Reported measurements

Experiments find that GeBi6Te10 (trigonal, 92 K) has a unit cell of a = 4.351 Å, c = 101.874 Å. Experiments find that Al2O3 (rhombohedral, hexagonal cell) has a unit cell of c = 12.97 Å.